Laboratory data

Pb3O4 (pigment, visible light) | experimental | refractive index 2.4
Be3Al2Si6O18 (at 589 nm, beryl, colourless, along c) | experimental | refractive index 1.6
PbCrO4 (at 589 nm) | experimental | refractive index 2.3
Y2O3 (at 589 nm) | experimental | refractive index 1.9
CaCO3 (R-3c, at 794.8 nm, calcite, relative to air, along c, 288 K) | experimental | refractive index 1.5
Ca7Mg(SiO4)4 (Pnn2, at 589 nm, bredigite, greatest principal value) | experimental | refractive index 1.7
BaSO4 (at 589 nm, barytes, middle principal value) | experimental | refractive index 1.6
SiO2 (amorphous, at 650 nm, typical fused quartz, 298 K) | experimental | refractive index 1.5
(NH4)2PtCl6 (at 589 nm, cubic) | experimental | refractive index 1.8
NH4Br (at 589 nm, cubic, 298 K) | experimental | refractive index 1.7
Mn7Zn4(AsO4)2(SiO4)2(OH)8 (at 589 nm, kolicite, middle principal value) | experimental | refractive index 1.8
GaRb(SO4)2(H2O)12 (Pa-3, at 589 nm, alum H4_13) | experimental | refractive index 1.5